Experiments find that AlAs (298 K) has a zone-centre LO phonon of 400 cm⁻¹. Experiment gives GaN (film, cubic (c-GaN), 0.6 um film on GaAs(001), 298 K) a zone-centre LO phonon of 740 cm⁻¹. Experiment gives AlAs (zincblende) a zone-centre LO phonon of 402 cm⁻¹. Experiments find that Al0.59Sc0.41N (P63mc, film, wurtzite, quasi-A1(LO), c-axis textured sputtered film under residual stress) has a zone-centre LO phonon of 814.6 cm⁻¹. Experiment gives ZnO (P63mc, film, wurtzite, E1, single-layer nanocrystalline film) a zone-centre LO phonon of 584 cm⁻¹. Experiment gives GaN (α, E1, in the basal plane) a zone-centre LO phonon of 743.77 cm⁻¹. Experiments find that ThO2 (Fm-3m, fluorite) has a zone-centre LO phonon of 568 cm⁻¹. Experiments find that AlN (P63mc, wurtzite, E1) has a zone-centre LO phonon of 913 cm⁻¹.